{"formula": "CsCuCl3 (fit above 420 K Jahn-Teller transition, along c)", "source": "measured", "Curie-Weiss temperature [K]": 50.8}